E_g(Sr3AlSb3) = 0.7 eV.

For palladium diantimonide, the band gap is zero.